Reported measurements

compound & method & unit cell \\
\hline
Mn3O4 (I41/amd, hausmannite (α, tetragonal distorted spinel), 77 K) & experiment & a = 5.756 Å, c = 9.439 Å \\
K3Nb6P4O26 & experiment & a = 14.748 Å, b = 31.582 Å, c = 9.386 Å \\
Li0.962Ni0.893Co0.099Al0.046O2 (R-3m, α-NaFeO2 type) & experiment & a = 2.872 Å, c = 14.186 Å \\
Al2TiO5 (powder, orthorhombic) & experiment & a = 3.594 Å \\
ZrGa3 (I4/mmm, tetragonal) & experiment & a = 3.965 Å, c = 17.461 Å \\
ZrCr2 (P63/mmc, C14) & experiment & a = 5.106 Å, c = 8.292 Å \\
SrAl2O4 (P6322) & experiment & a = 5.13 Å, c = 8.44 Å \\
CuAs2O4 (P42/mbc, trippkeite) & experiment & a = 8.57 Å \\
Ce2Te5 (Nd2Te5 type) & experiment & b = 44.5 Å \\
LuOs3B2 (P6/mmm, hexagonal CeCo3B2 type) & experiment & a = 5.457 Å, c = 3.052 Å \\
VAl3 (I4/mmm, TiAl3 type (DO22)) & experiment & a = 3.77 Å \\
Tb3Fe5O12 (Ia-3d, polycrystal, garnet, 614 K) & experiment & a = 12.47 Å \\
Mn2(AsO4)(OH) (sarkinite) & experiment & a = 12.68 Å, b = 13.54 Å, c = 10.17 Å \\
Cu2BaSnSe4 (orthorhombic) & experiment & a = 11.121 Å \\
Fe0.3NbS2 (two NbS2 sandwiches per cell, intercalated) & experiment & c = 12.08 Å \\
ReO3 (Pm-3m, ReO3 type) & experiment & a = 3.742 Å \\
MgAlPO5 (β, monoclinic, 823 K) & experiment & a = 7.145 Å, b = 10.419 Å, c = 5.279 Å \\
Na(NH4)(PO3OH)(H2O)4 (stercorite) & experiment & a = 10.636 Å, b = 6.919 Å, c = 6.436 Å \\
Fe (α) & experiment & a = 2.86 Å \\
H2O (P42/nmc, ice VI, data reduced to 1 atm, 110 K) & experiment & a = 6.27 Å, c = 5.79 Å \\
ZrI3 (P63/mcm, hexagonal) & experiment & a = 7.285 Å, c = 6.659 Å \\
NiP2 (NiP2 type, monoclinic) & experiment & c = 6.072 Å \\
Ce (hexagonal) & experiment & a = 3.681 Å, c = 11.857 Å \\
ZnSb (orthorhombic) & experiment & a = 6.17 Å \\
C20.3HoCl3.1 (stage 2 graphite intercalation compound, c-axis identity period (layer repeat)) & experiment & c = 12.91 Å \\
HgI2 (β, HgBr2 type) & experiment & a = 4.702 Å, b = 7.432 Å, c = 13.872 Å \\
Zn3Pb3TeV2O14 (cheremnykhite, orthorhombic, natural mineral, early cell determination) & experiment & a = 8.58 Å, b = 14.86 Å, c = 5.18 Å \\
Al(OH)3 (bayerite (β), monoclinic) & experiment & a = 5.06 Å, b = 8.67 Å, c = 4.71 Å \\
TaSi2 (P6222, CrSi2 type) & experiment & a = 4.782 Å, c = 6.565 Å \\
TiO2 (P42/mnm, rutile) & experiment & a = 4.59 Å \\
SrZrO3 (Pm-3m, cubic perovskite, 1420 K) & experiment & a = 4.157 Å \\
Ce(SO4)2(H2O)4 (orthorhombic) & experiment & a = 14.599 Å, b = 11.006 Å, c = 5.66 Å \\